By experiment, one obtains for EuB6 a Debye temperature of 735 K. Measurements on LaB6 yield a Debye temperature of 885 K. By experiment, one obtains for Bi6Cu2Se3.2Br0.8O6 (polycrystal, elastic) a Debye temperature of 214 K. Measurements on Nb0.98Ta0.02 yield a Debye temperature of 279 K. Measurements on NH4Cl (Pm-3m, CsCl type, elastic) yield a Debye temperature of 270 K. By experiment, one obtains for CaSiO3 (wollastonite, elastic) a Debye temperature of 594 K. Measurements on PrRu4Sb12 (filled skutterudite, calorimetric) yield a Debye temperature of 232 K. By experiment, one obtains for Mo0.5Re0.5 (bcc) a Debye temperature of 320 K. By experiment, one obtains for Cu (fit where heat capacity is half the Dulong-Petit value, calorimetric) a Debye temperature of 315 K. Measurements on FeSi2 (calorimetric, 0 K) yield a Debye temperature of 630 K. By experiment, one obtains for Dy (approximate value) a Debye temperature of 157 K. By experiment, one obtains for Cu (Fm-3m, fcc) a Debye temperature of 344 K.